[experimental] Sr2NiReO6 (perovskite): magnetic order = antiferromagnetic
[experimental] TbCu4Al (P6/mmm, CaCu5 type): magnetic order = antiferromagnetic
[experimental] NpCo2Si2 (Np moments canted 52 deg from c axis): magnetic order = antiferromagnetic
[experimental] BaFe2Se3: magnetic order = antiferromagnetic
[experimental] MnOOH (P21/m, monoclinic, modulated): magnetic order = antiferromagnetic
[experimental] Ni2MnGa0.88Cu0.12 (polycrystal, D0_22 + 14M martensite): magnetic order = ferromagnetic
[experimental] DyAl (orthorhombic DyAl type): magnetic order = antiferromagnetic
[experimental] IrMn3 (cubic): magnetic order = antiferromagnetic
[experimental] HoPdSn (Pnma, TiNiSi type): magnetic order = antiferromagnetic
[experimental] TlFe1.5S2 (Fe-vacancy ordered): magnetic order = antiferromagnetic
[experimental] SmFe3(BO3)4 (huntite type, easy-plane, below the Neel temperature): magnetic order = antiferromagnetic
[experimental] CoFe (298 K): magnetic order = ferromagnetic
[experimental] PbFe12O19 (M type): magnetic order = ferrimagnetic
[experimental] NdB2C2: magnetic order = antiferromagnetic
[experimental] KMnF3 (distorted cubic perovskite): magnetic order = antiferromagnetic
[experimental] Cs2CrBr4: magnetic order = ferromagnetic
[experimental] LuMnO3 (orthorhombic, E-type, high-pressure form): magnetic order = antiferromagnetic
[experimental] UNi2Al3 (hexagonal, incommensurate spin-density wave): magnetic order = antiferromagnetic
[experimental] NpAs (type-I structure below 142 K): magnetic order = antiferromagnetic
[experimental] In0.972Mn0.028Sb (film): magnetic order = ferromagnetic
[experimental] MnIn0.3Cr1.7S4 (Fd-3m, spinel): magnetic order = ferrimagnetic
[experimental] Dy0.15Ca0.85MnO3: magnetic order = antiferromagnetic
[experimental] Sr2CoOsO6 (double perovskite, canted, weak ferromagnetism): magnetic order = antiferromagnetic
[experimental] KCr3(OH)6(SO4)2 (jarosite): magnetic order = antiferromagnetic
[experimental] Ni3Mn: magnetic order = ferromagnetic
[experimental] Dy (planar ferromagnet, low-temperature phase): magnetic order = ferromagnetic
[experimental] NpOs2 (Laves phase): magnetic order = ferromagnetic
[experimental] Mn1.5FeTi0.5O4 (spinel): magnetic order = ferrimagnetic
[experimental] (Cr0.5Mn0.5)2GaC (film, MAX phase, epitaxial film, measured down to about 110 K): magnetic order = ferromagnetic
[experimental] La(Fe0.68Al0.32)13 (Fm-3c, NaZn13 type): magnetic order = ferromagnetic
[experimental] Mn3NiN (triangular spin arrangement in (111) plane): magnetic order = antiferromagnetic
[experimental] Mn0.95Co0.05F2: magnetic order = antiferromagnetic